## SiC (P63mc, 6H, donor, two cubic C sites unresolved, for N)
Measured results
defect level below the conduction band: 125 meV

## ZnSe (donor, Zn site, for Al)
Measured results
defect level below the conduction band: 25.7 meV

## GaP (donor, Ga site, for Si)
Measured results
defect level below the conduction band: 85 meV

## SiC (P63mc, 4H, donor, cubic site, N_D 3.8e18 cm-3, for N)
Measured results
defect level below the conduction band: 98 meV